Experimental results

compound, source, bulk modulus [GPa]
Rh, lab-measured, 271
"Fe3O4 (Fd-3m, spinel, isothermal, second-order Birch-Murnaghan fit, 298 K)", lab-measured, 187
"Mg3Al2Si3O12 (pyrope, natural sample, K' fixed at 4, 300 K)", lab-measured, 179
"CsI (Pm-3m, CsCl type, adiabatic, from measured single-crystal constants, 298 K)", lab-measured, 12.56